Experiment gives BaF2 (at 500 nm, 298 K) a refractive index of 1.478.
Experiments find that Y2O3 (film, at 1550 nm) has a refractive index of 1.795.
Experiments find that LiF (at 10000 nm) has a refractive index of 1.09.
Experiments find that BaTiO3 (tetragonal, typical value, in the basal plane, 303 K) has a refractive index of 2.437.
Experiment gives Gd2(MoO4)3 (at 633 nm, mm2 phase, along c) a refractive index of 1.901.
Experiments find that Al4Ta3O13(OH) (simpsonite, least principal value) has a refractive index of 1.976.
Experiment gives Mg3(PO4)2(H2O)8 (at 589 nm, bobierrite, greatest principal value) a refractive index of 1.543.
Experiments find that Ge (optical region) has a refractive index of 3.99.